Experimental results

Bi7Fe2Ti2O17I (powder, orthorhombic Sillén–Aurivillius) was studied experimentally, and its unit cell equals a = 5.492 Å, b = 5.478 Å, c = 26.644 Å.

Fe3(SiO4)2 (laihunite, P21/b setting, alpha = 91.0 deg) was studied experimentally, and its unit cell equals a = 4.805 Å, b = 10.189 Å, c = 17.403 Å.